Experimental results

Ni0.506Rh0.494 (cF4) was studied experimentally, and its unit cell equals a = 3.684 Å.
As measured, Cu3Pb3TeP2O14 (polycrystal, trigonal) is found to have a unit cell of a = 8.13 Å, c = 5.332 Å.
FePO4(H2O)2 (phosphosiderite) was studied experimentally, and its unit cell equals a = 8.67 Å, b = 9.79 Å, c = 5.3 Å.
As measured, Rh2Si (PbCl2-like, Pbnm axis setting) is found to have a unit cell of a = 7.44 Å, b = 5.42 Å.
PbSnS3 (orthorhombic) was studied experimentally, and its unit cell equals c = 3.792 Å.
As measured, FeSi2 (β, orthorhombic) is found to have a unit cell of a = 9.86 Å, b = 7.79 Å, c = 7.83 Å.
Na2ReF6 (tetragonal) was studied experimentally, and its unit cell equals a = 10.02 Å, c = 10.14 Å.
As measured, DyMnO3 (orthorhombic) is found to have a unit cell of a = 5.275 Å.
As measured, Mg2Ce (Fd-3m, C15, phase stable at 615-750 C) is found to have a unit cell of a = 8.72 Å.
Al3Zr4 (Al3Zr4 type (hP7)) was studied experimentally, and its unit cell equals a = 5.433 Å, c = 5.39 Å.
Nd2Ni7P4 was studied experimentally, and its unit cell equals a = 3.759 Å, b = 9.238 Å, c = 10.413 Å.
As measured, ThB66 (Fm-3c, YB66 type, sintered two-phase sample) is found to have a unit cell of a = 23.46 Å.
As measured, RbI (Fm-3m, powder, NaCl type, 300 K) is found to have a unit cell of a = 7.347 Å.
As measured, CuAlSnS4 (α, cubic) is found to have a unit cell of a = 10.223 Å.
As measured, U (Im-3m, γ, bcc, 1373 K) is found to have a unit cell of a = 3.557 Å.
RhMnGe (C22 type) was studied experimentally, and its unit cell equals a = 6.55 Å, c = 3.56 Å.